## NaBeAs (P63/mmc, Ni2In type, directly measured density)
Experimental results
density: 3.16 g/cm³

## Ca2Mn3(PO4)3O2(H2O)3 (P21/c, pararobertsite, measured specific gravity)
Experimental results
density: 3.22 g/cm³

## FeS2 (given as specific gravity)
Experimental results
density: 5 g/cm³

## Mn0.1NbS2 (hexagonal)
Experimental results
density: 4.42 g/cm³

## Ba3Zn2Fe24O41 (Z-type hexaferrite)
Experimental results
density: 5.37 g/cm³

## Ca(IO3)2
Experimental results
density: 4.59 g/cm³

## FeCO3 (R-3c, siderite, calcite type, specific gravity)
Experimental results
density: 3.97 g/cm³

## Np (298 K)
Experimental results
density: 20.45 g/cm³

## Pr2Pb(SiSe4)2 (trigonal, X-ray density)
Experimental results
density: 5.603 g/cm³

## Pr3Ga5SiO14 (P321, Ca3Ga2Ge4O14 type, calculated from X-ray cell)
Experimental results
density: 5.9047 g/cm³

## EuB6 (X-ray density, nominal MB6)
Experimental results
density: 4.936 g/cm³

## Na2Ca2(CO3)3 (shortite)
Experimental results
density: 2.6 g/cm³

## La (Im-3m, γ, bcc, 1160 K)
Experimental results
density: 5.97 g/cm³

## MoSi2 (tetragonal, X-ray density)
Experimental results
density: 6.24 g/cm³

## Al2O3 (>99.8% purity)
Experimental results
density: 3.92 g/cm³

## SrCl2 (specific gravity)
Experimental results
density: 3.054 g/cm³

## P3N3Cl6 (orthorhombic)
Experimental results
density: 1.98 g/cm³

## Ni (293 K)
Experimental results
density: 8.845 g/cm³

## BaNi2Fe16O27 (P63/mmc, W-type)
Experimental results
density: 5.34 g/cm³

## CdS (P63mc, greenockite, approximate, synthetic vapour-grown)
Experimental results
density: 4.8 g/cm³

## NaIO4(H2O)3 (291 K)
Experimental results
density: 3.219 g/cm³

## Hg3ClO (poyarkovite)
Experimental results
density: 9.88 g/cm³

## Mg2CO3(OH)2(H2O)3
Experimental results
density: 2.02 g/cm³

## S6(NH)2
Experimental results
density: 2.02 g/cm³